{"formula": "Mg1.8Fe0.2SiO4 (Pnma, olivine, adiabatic modulus)", "source": "experimental", "pressure derivative of the bulk modulus": 4.6}
{"formula": "As4S3 (dimorphite)", "source": "experimental", "pressure derivative of the bulk modulus": 5.5}
{"formula": "ScH2", "source": "experimental", "pressure derivative of the bulk modulus": 2.9}
{"formula": "NaAlSi3O8 (P-1, low albite, 298 K)", "source": "experimental", "pressure derivative of the bulk modulus": 6}
{"formula": "ZnO", "source": "experimental", "pressure derivative of the bulk modulus": 4.8}
{"formula": "Cu (298 K)", "source": "experimental", "pressure derivative of the bulk modulus": 5.6}
{"formula": "Ag (isothermal, 298 K)", "source": "experimental", "pressure derivative of the bulk modulus": 6.2}
{"formula": "Cu", "source": "experimental", "pressure derivative of the bulk modulus": 5.2}
{"formula": "Mg0.8Fe0.2SiO3 (bronzite, adiabatic, VRH average of single-crystal data)", "source": "experimental", "pressure derivative of the bulk modulus": 9.6}
{"formula": "K (isothermal)", "source": "experimental", "pressure derivative of the bulk modulus": 4.2}
{"formula": "PbO2 (III)", "source": "experimental", "pressure derivative of the bulk modulus": 3.7}
{"formula": "BN (P63mc, wurtzite)", "source": "experimental", "pressure derivative of the bulk modulus": 4.9}
{"formula": "KCl0.923Br0.077 (Fm-3m, rock salt, isothermal bulk modulus, 298 K)", "source": "experimental", "pressure derivative of the bulk modulus": 5.4}
{"formula": "AlB2", "source": "experimental", "pressure derivative of the bulk modulus": 4.8}
{"formula": "Al", "source": "experimental", "pressure derivative of the bulk modulus": 4.3}
{"formula": "PbBi2S4 (galenobismutite)", "source": "experimental", "pressure derivative of the bulk modulus": 6.3}
{"formula": "Mg2SiO4 (Fd-3m, ringwoodite, hydrous with 2.30 wt% H2O)", "source": "experimental", "pressure derivative of the bulk modulus": 4.4}
{"formula": "InSe (R3m, γ)", "source": "experimental", "pressure derivative of the bulk modulus": 8.6}